Reported measurements

composition, source, reflectance [%]
"Pb22Sb26S61 (at 470 nm, launayite, R1, polished section)", measured, 42.6
"TiO2 (rutile, white light (3050 K source), relative to pyrite 54.5%, 298 K)", measured, 20.2